Laboratory data

Q: What thermal conductivity has been measured for Ag (99.9% pure, 293 K)?
A: 411 W/(m K).

Task: give the experimental result for Nb (bcc).
Answer: thermal conductivity 48.1 W/(m K)

Task: give the experimental result for Cu0.706Zn0.294 (273 K).
Answer: thermal conductivity 105.83 W/(m K)

Q: What thermal conductivity has been measured for LaSc3(BO3)4 (C2/c, monoclinic, Nd-doped, 300 K)?
A: 2.8 W/(m K).

Q: What thermal conductivity has been measured for SiC (ceramic, hot-pressed, improved grade, approximate, 298 K)?
A: 140 W/(m K).

Task: give the experimental result for In2Te3 (F-43m, sphalerite (high-temperature form), approximate).
Answer: thermal conductivity 0.8 W/(m K)

Q: What thermal conductivity has been measured for C (graphene, suspended bilayer, in the basal plane)?
A: 1896 W/(m K).

Task: give the experimental result for Cu (0.1% impurities, 273 K).
Answer: thermal conductivity 381 W/(m K)

Q: What thermal conductivity has been measured for AlN (ceramic, 5 wt% Y2O3 sintering aid, annealed 5 h at 1800 C, 298 K)?
A: 207 W/(m K).

Q: What thermal conductivity has been measured for BeO (300 K)?
A: 272 W/(m K).

Task: give the experimental result for Li4(OH)3Br (298 K).
Answer: thermal conductivity 0.47 W/(m K)

Q: What thermal conductivity has been measured for Al (pure, 298 K)?
A: 247 W/(m K).

Task: give the experimental result for Ta4AlC3 (413 MAX phase, lattice part, electronic part subtracted via Wiedemann-Franz, 300 K).
Answer: thermal conductivity 19 W/(m K)

Task: give the experimental result for Y2O3 (300 K).
Answer: thermal conductivity 15 W/(m K)

Task: give the experimental result for SiC (ceramic, α, pressureless-sintered dense commercial ceramic).
Answer: thermal conductivity 125 W/(m K)

Q: What thermal conductivity has been measured for SiO2 (low quartz, in the basal plane, 298 K)?
A: 6 W/(m K).

Q: What thermal conductivity has been measured for Fe2B?
A: 20.7 W/(m K).

Task: give the experimental result for CuCr2Se4 (Fd-3m, polycrystal, spinel, hot-pressed, over 90% dense, 298 K).
Answer: thermal conductivity 3.7 W/(m K)

Q: What thermal conductivity has been measured for Sn24P19.3Br4I4 (cationic clathrate, total)?
A: 0.45 W/(m K).

Task: give the experimental result for BeO (800 K).
Answer: thermal conductivity 69.9 W/(m K)

Q: What thermal conductivity has been measured for AlN (ceramic, pressureless sintered with Y2O3 additive, approximate best value)?
A: 160 W/(m K).

Task: give the experimental result for PrB6 (ceramic, total, hot-pressed sample, 298 K).
Answer: thermal conductivity 41 W/(m K)

Task: give the experimental result for Cu2GeS3 (high-temperature modification, sample with excess chalcogen).
Answer: thermal conductivity 1.2 W/(m K)

Task: give the experimental result for SiO2 (amorphous, film, e-beam deposited thin film).
Answer: thermal conductivity 0.25 W/(m K)